Measured properties

[experimental] Pb (polycrystal, approximate, 293 K): shear modulus = 5.59 GPa
[experimental] Cu: shear modulus = 42.4 GPa
[experimental] Pd77.5Cu6Si16.5 (amorphous): shear modulus = 33.6 GPa
[experimental] Ni (polycrystal, annealed, commercial grade A): shear modulus = 75.8 GPa
[experimental] Ca (Fm-3m, fcc): shear modulus = 7.4 GPa
[experimental] Mg1.8Fe0.2SiO4 (Fd-3m, ringwoodite, anhydrous): shear modulus = 120 GPa
[experimental] Fe (298 K): shear modulus = 80.65 GPa
[experimental] MgSiO3 (orthorhombic perovskite, isotropic average, 298 K): shear modulus = 184.2 GPa